[measured] Cu0.53Pd0.47 (solidus): melting point = 1200 °C
[measured] Ta0.8Zr0.2C (solid solution, melting maximum): melting point = 3940 °C
[measured] O2 (γ): melting point = -218.79 °C
[measured] PtSb (incongruent): melting point = 1050 °C